Laboratory data

Measurements on Ca2SiO4(H2O) (hillebrandite) yield a density of 2.7 g/cm³.